[measured] CaIrO3 (powder, post-perovskite, 295 K): unit cell = a = 3.141 Å, b = 9.878 Å, c = 7.304 Å
[measured] Sb2Te3 (R-3m, tetradymite type, hexagonal axes): unit cell = a = 4.25 Å, c = 30.4 Å
[measured] TiS2: unit cell = a = 3.407 Å, c = 5.696 Å
[measured] RbBaPO4 (beta-K2SO4 type): unit cell = b = 7.78 Å, c = 5.73 Å
[measured] MgCaSiO4 (olivine, Pbnm setting): unit cell = a = 4.822 Å, b = 11.108 Å, c = 6.382 Å
[measured] Ni3Nb (D0_a): unit cell = a = 5.106 Å, b = 4.251 Å, c = 4.553 Å
[measured] AlPd (P213, FeSi type (B20), high-temperature phase): unit cell = a = 4.867 Å
[measured] KHg2 (α, KHg2 type, orthorhombic): unit cell = a = 8.1 Å, b = 5.16 Å, c = 8.77 Å
[measured] Ca10(PO4)6Cl2 (P63/m, apatite): unit cell = a = 9.59 Å, c = 6.767 Å
[measured] Be (P63/mmc, hcp, 99.0% Be, 293 K): unit cell = a = 2.286 Å, c = 3.587 Å
[measured] CuGaS2 (I-42d, chalcopyrite): unit cell = a = 5.34 Å
[measured] K2Mn2(BeF4)3 (P213, powder, langbeinite type): unit cell = a = 10.102 Å
[measured] ZnO (film, hexagonal, Al-doped, about 2% Al2O3, sputtered at 150 C): unit cell = a = 3.253 Å, c = 5.212 Å
[measured] GeSe0.95Te0.05 (orthorhombic, 673 K): unit cell = a = 4.383 Å, b = 3.89 Å, c = 10.93 Å
[measured] SrNH: unit cell = a = 5.461 Å
[measured] Mg6Fe2CO3(OH)16(H2O)4 (P63/mmc, sjögrenite): unit cell = a = 6.21 Å, c = 15.6 Å